- CdTe (donor, for Te antisite on Cd site): defect level below the conduction band (measured) 0.75 eV